According to lab measurements, PbSe (Fm-3m, NaCl type, 77 K) has a band gap of 0.17 eV.

In the laboratory, In1.8Sb0.2Se3 (hexagonal) shows a band gap of 0.92 eV.

In the laboratory, GaTe (layered, 300 K) shows a band gap of 1.66 eV.

According to lab measurements, InP has a band gap of 1.37 eV.

According to lab measurements, CuInSe2 has a band gap of 1.03 eV.

In the laboratory, Pb5Sb4S11 (boulangerite, natural mineral) shows a band gap of 1.47 eV.

According to lab measurements, CdSiAs2 (I-42d, chalcopyrite) has a band gap of 1.51 eV.

In the laboratory, BiI3 (hexagonal, 298 K) shows a band gap of 1.73 eV.

In the laboratory, CdTe (direct, 300 K) shows a band gap of 1.5 eV.

In the laboratory, KI (Fm-3m, NaCl structure) shows a band gap of 6.3 eV.

In the laboratory, Bi2S3 (approximate value) shows a band gap of 1.2 eV.

In the laboratory, ZnTe (F-43m, zincblende, 300 K) shows a band gap of 2.15 eV.